Laboratory data

composition	optical gap (measured) [eV]
Zn0.7Be0.1Mg0.2O (P63mc, film, wurtzite, pulsed laser deposited film on sapphire, nominal composition, optical transmittance)	4.51
K2La2Ti3O10 (powder, undoped, solid-state reaction)	3.69